Measured properties

compound & method & heat of adsorption [eV] \\
\hline
Fe (for C2H4) & experiment & 2.94 \\
W ((100) face, single adatom binding energy, derived from desorption field relative to W adatom, for Re) & experiment & 9.3 \\
ZnO ((0001) face, Zn-terminated polar surface, approximate, for O2) & experiment & 1.8 \\
W (desorption energy, for Ba) & experiment & 3.8 \\
Ni (film, evaporated film, sorption forms oxide about four atom layers deep, approximate value, for O2) & experiment & 5.6373 \\
Pd ((111) face, for CH4) & experiment & 0.17 \\
H2O (ice, desorption energy E/k per H2 molecule, solid condensed-gas substrate, for H2) & experiment & 0.0741 \\
Pt (for Ar) & experiment & 0.1388 \\
Au ((111) face, fcc, for C6H6) & experiment & 0.76 \\
W (low coverage, for Cs) & experiment & 2.83 \\
Fe (zero coverage, for CO2) & experiment & 2.6 \\
W ((100) face, single adatom binding energy, derived from desorption field relative to W adatom, for Ir) & experiment & 6.9 \\